Experimental results

compound	electron mobility (experimental) [cm²/(V s)]
Ga2O3 (β, n-type, floating zone, along [001])	98
ZnSe (F-43m, zincblende, 298 K)	530
CdTe (highest value, zone-refined, 298 K)	1100
In0.16Ga0.84Sb (film, 1.4e+15 carriers per cm³, n-type LPE layer, temperature not stated in table)	10300
In0.53Ga0.47As (F-43m, zincblende, 77 K)	70000
GaAs (film, 1e+14 carriers per cm³, undoped, OMVPE grown, Hall, 300 K)	5880
SiC (P63mc, 4H, low doping, in the basal plane, 298 K)	1020
BaSnO3 (3e+18 carriers per cm³, undoped, supposed oxygen deficient, flux-grown, Hall, 298 K)	180
AgInS2 (n-type)	150
Si (n-type, neutron-transmutation doped, flux 1e17 cm-2, annealed, Hall)	1780
InP (near-intrinsic impurity level, 500 K)	2000
Ga2O3 (C2/m, film, 1.2e+18 carriers per cm³, β, Si-doped homoepitaxial (001) layer, Hall, 298 K)	88
Mg2Si (298 K)	400
CdTe (zincblende, drift, 300 K)	1050
Hg5In2Te8 (zincblende superlattice, 298 K)	2000
Si (n-type, donor density below 1e14 cm-3, 250 K)	2180
CdS (purest material, drift, 300 K)	340
GaSb (pure material, phonon-limited, 300 K)	5000
BiVO4 (n-type, approximate value)	0.2
GaAs (doping 1e15 cm-3, drift, 300 K)	8000
Si (intrinsic (lattice) mobility, Hall, 298 K)	1450
AlAs (F-43m, 1e+17 carriers per cm³, zincblende, n-type, donor density 1e17 cm-3, 300 K)	280
CdSnAs2 (I-42d, chalcopyrite, maximum versus temperature, 500 K)	25000
Si (relatively pure sample, 300 K)	1450